Measurements on EuBa2Fe0.03Cu2.97O7 (powder, against natural iron; doublet A, gamma ray parallel to c, for Fe, 77 K) yield an isomer shift of 0.11 mm/s.
Measurements on Ba0.4La0.6CoO3 (relative to Fe; low-spin Fe(III) line, 57Co-doped sample as source, for Fe, 300 K) yield an isomer shift of 0.23 mm/s.
By experiment, one obtains for Fe0.39TaS2 (relative to Fe metal, for Fe, 300 K) an isomer shift of 0.86 mm/s.
Measurements on Sb2O5 (relative to InSb, for Sb) yield an isomer shift of 8.4 mm/s.
Measurements on Al2Au (against Pt source at 4.2 K, for Au) yield an isomer shift of 5.967 mm/s.
By experiment, one obtains for USn3 (powder, against BaSnO3 at room temperature; 235U-containing sample, unirradiated, for Sn, 78 K) an isomer shift of 2.44 mm/s.
By experiment, one obtains for FeNb0.8W0.2O4 (Fe3+ doublet, relative to Rh matrix, for Fe, 77 K) an isomer shift of 0.37 mm/s.
By experiment, one obtains for MnFe2(PO4)2(OH)2(H2O)6 (strunzite, Fe3+ at M2 site, relative to room-temperature alpha-Fe, for Fe) an isomer shift of 0.4 mm/s.
By experiment, one obtains for Pt (relative to Au metal; 197Au in Pt host, for Au) an isomer shift of 1.22 mm/s.
By experiment, one obtains for Te(OH)6 (monoclinic, vs 125I/Cu source, for Te, 80 K) an isomer shift of -0.98 mm/s.
Measurements on Mg1.678Fe0.273Mn0.016Ca0.021Ti0.001Cr0.018Si1.982Al0.012O6 (orthopyroxene, relative to alpha iron, Fe2+ at M1 site, for Fe, 80 K) yield an isomer shift of 1.44 mm/s.
Measurements on Gd2BaZnO5 (powder, against alpha-Fe; dilute Fe dopant at Zn site, for Fe) yield an isomer shift of 0.26 mm/s.
Measurements on Mg0.13Fe0.87SiO3 (Pbca, orthopyroxene, M1 site, against metallic iron at 295 K, for Fe, 77 K) yield an isomer shift of 1.29 mm/s.
Measurements on SrFeO3 (relative to metallic iron, Fe4+, for Fe, 298 K) yield an isomer shift of 0.055 mm/s.
By experiment, one obtains for NaSn(OH)3 (relative to SnO2, for Sn, 77 K) an isomer shift of 2.6 mm/s.
Measurements on XeF2 (solid, relative to Xe hydroquinone clathrate, for Xe, 4.2 K) yield an isomer shift of 0.1 mm/s.
By experiment, one obtains for CoAl0.1Fe1.9O4 (Fd-3m, spinel, relative to metallic iron, octahedral B site, for Fe, 298 K) an isomer shift of 0.37 mm/s.
Measurements on KFeF3 (against 310 stainless steel, for Fe, 298 K) yield an isomer shift of 1.39 mm/s.
Measurements on FeOOH (akaganeite, relative to Fe metal; 437 kOe component, for Fe, 77 K) yield an isomer shift of 0.48 mm/s.
By experiment, one obtains for KAl3Si3O10(OH)2 (muscovite, relative to Fe metal; Fe2+ impurity, first doublet, typical value, for Fe, 298 K) an isomer shift of 1.13 mm/s.
By experiment, one obtains for TeCl4 (against 125I in Cu source, for Te, 77 K) an isomer shift of 1.1 mm/s.
By experiment, one obtains for Fe3O4 (magnetite, vs alpha-Fe; stoichiometric, sextet with 34.4% of area, for Fe, 298 K) an isomer shift of 0.34 mm/s.
By experiment, one obtains for Fe2O3 (R-3c, hematite, relative to stainless steel, for Fe, 300 K) an isomer shift of 0.47 mm/s.
By experiment, one obtains for DyCu4Al8 (relative to GdF3 source, 25.6 keV gamma-ray, for Dy, 4.1 K) an isomer shift of 1.5 mm/s.
Measurements on EuTe (Fm-3m, rock-salt, against Eu3+ in samarium oxide, Eu-151 21.6 keV, for Eu) yield an isomer shift of -12.9 mm/s.
Measurements on Fe3S4 (thiospinel, centre shift vs Fe, octahedral site, for Fe, 298 K) yield an isomer shift of 0.55 mm/s.
Measurements on DyCo2.5Fe1.5B (6i site, relative to alpha-Fe, for Fe, 85 K) yield an isomer shift of 0.004 mm/s.
By experiment, one obtains for FeCl3 (relative to iron metal at room temperature, for Fe, 77 K) an isomer shift of 0.53 mm/s.
By experiment, one obtains for Fe3O4 (powder, magnetite, B site, mean of two sextets, against alpha-Fe at room temperature; magnetite crystallised in quenched slag, for Fe, 298 K) an isomer shift of 0.68 mm/s.
Measurements on CuFeS2 (chalcopyrite, relative to stainless steel, for Fe) yield an isomer shift of 0.36 mm/s.
By experiment, one obtains for CoFeF5(H2O)7 (Fe3+ in FeF5(OH2) octahedra, relative to metallic iron at RT, for Fe, 293 K) an isomer shift of 0.44 mm/s.
By experiment, one obtains for SnCl2 (relative to BaSnO3 source at room temperature, for Sn, 80 K) an isomer shift of 4.03 mm/s.